Laboratory data

Li2SO4(H2O) (293 K) | experimental | elastic constant C35 -2.5 GPa